| composition | electron mobility [cm²/(V s)], lab-measured |
|---|---|
| InP (film, 1.4e+17 carriers per cm³, n-type epitaxial layer, not intentionally doped, Hall, 77 K) | 3400 |
| SiC (P63mc, 6H, 300 K) | 330 |